Laboratory data

formula, source, bond length [Å]
"SrBi2Ta2O9 (Cmc21, ferroelectric orthorhombic A21am, shortest of four Bi-O(3) bonds in the Bi2O2 layer, for Bi-O)", experimental, 2.19